Measured properties

UAl2 by measurement -> density 8.26 g/cm³
TeO3 by measurement -> density 5.07 g/cm³
Cs2NaYBr6 (Ce-doped) by measurement -> density 3.9 g/cm³
NaCaAlF6(H2O) (C2/c, pachnolite, measured specific gravity) by measurement -> density 2.98 g/cm³
Fe80P16C3B1 (amorphous) by measurement -> density 7.3 g/cm³
CH (amorphous, film, diamondlike carbon, a-C:H, H/C 1.0, dual ion beam CH4) by measurement -> density 1.8 g/cm³
CoTiO3 by measurement -> density 4.986 g/cm³
Ti0.497Ni0.503 (shape-memory fiber) by measurement -> density 6.5 g/cm³
CuCr2O7(H2O)2 (triclinic, from specific gravity) by measurement -> density 2.286 g/cm³
BaFe12O19 (powder, hexagonal) by measurement -> density 5.3 g/cm³
CsBr (573 K) by measurement -> density 4.241 g/cm³
Al2TiO5 (orthorhombic) by measurement -> density 3.73 g/cm³
K2Ca(SO4)2(H2O) (P21/m, syngenite, calculated from X-ray cell) by measurement -> density 2.574 g/cm³
Cr (whisker) by measurement -> density 7.2 g/cm³
Fe (filler, printed as specific gravity) by measurement -> density 7.9 g/cm³
ThWB4 (Cmmm, X-ray density) by measurement -> density 11.25 g/cm³
SrO (cubic) by measurement -> density 5.05 g/cm³
Ca5(PO4)3F (fluorapatite, approximate value) by measurement -> density 3.2 g/cm³
CuAl2O4 (Fd-3m, spinel) by measurement -> density 4.55 g/cm³
Pu (Im-3m, ε, bcc, phase stable at 479-640 C) by measurement -> density 16.51 g/cm³
Zr(SO4)2(H2O)4 (Fddd, zircosulfate, orthorhombic, calculated from X-ray cell) by measurement -> density 2.833 g/cm³
HgI2 (α) by measurement -> density 6.36 g/cm³
CaNaAlF6(H2O) (pachnolite, specific gravity) by measurement -> density 2.98 g/cm³
Sc2S3 by measurement -> density 2.89 g/cm³